Experiment gives Mn7(AsO4)2(OH)8 (P21/c, allactite, measured specific gravity) a density of 3.83 g/cm³.